Laboratory data

Task: give the experimental result for Fe (α).
Answer: elastic constant C44 111.8 GPa

Task: give the experimental result for NaCl (halite, 1050 K).
Answer: elastic constant C44 9.66 GPa

Task: give the experimental result for SiO2 (amorphous, fused silica, adiabatic, 298 K).
Answer: elastic constant C44 31 GPa

Q: What elastic constant C44 has been measured for LiTaO3 (trigonal)?
A: 96.8 GPa.